Reported measurements

BiPd (orthorhombic) | experimental | superconducting temperature 3.7 K
Bi2Sr2Ca2Cu3O10 (polycrystal, Bi-2223, Ag-sheathed powder-in-tube tape) | experimental | superconducting temperature 110 K